Experimental results

| composition | melting point [°C], measured |
|---|---|
| AgBr (Fm-3m, rock-salt) | 434 |
| Mg(NO3)2(H2O)6 (nitromagnesite) | 90 |
| BeO (hexagonal) | 2540 |
| Cu6Sn5 (incongruent) | 415 |